Values from experiment

formula, source, Curie temperature [°C]
Fe, experimental, 775